{"formula": "K2Ca(SO4)2(H2O) (syngenite)", "source": "lab-measured", "density [g/cm³]": 2.603}
{"formula": "ZnPS3 (monoclinic, calculated from X-ray cell)", "source": "lab-measured", "density [g/cm³]": 3.207}